Reported measurements

| compound | unit cell, experimental |
|---|---|
| CeN (Fm-3m, NaCl type) | a = 5.02 Å |